Laboratory data

## LiNi0.333Co0.333Mn0.333O2 (approximate, from Arrhenius fit of Li-ion hopping rate, for Li)
Experimental results
activation energy of diffusion: 100 meV

## CsC24 (stage-2 graphite intercalation compound, in-plane diffusion in molten alkali layer, for Cs, in the basal plane)
Experimental results
activation energy of diffusion: 77 meV

## Hf2RhH2.2 (Fd-3m, E93, for H)
Experimental results
activation energy of diffusion: 288 meV

## LaNi5H6.1 (β, for H)
Experimental results
activation energy of diffusion: 200 meV